[lab-measured] TlBr (450 K): density = 7.3 g/cm³
[lab-measured] Pt0.899Ir0.101 (10 wt% Ir): density = 22 g/cm³
[lab-measured] Cs3Pt(CN)4(H(SO4)2)0.46 (triclinic, calculated from X-ray cell): density = 3.6 g/cm³
[lab-measured] Be2C (given as specific gravity): density = 2.4 g/cm³
[lab-measured] ThO2 (theoretical full density): density = 10 g/cm³
[lab-measured] SiO2 (P41212, α-cristobalite, 473 K): density = 2.3 g/cm³
[lab-measured] Ga (solid at melting point, 302.91 K): density = 5.9 g/cm³
[lab-measured] Sc2(SO4)3 (R-3, powder, rhombohedral): density = 2.6 g/cm³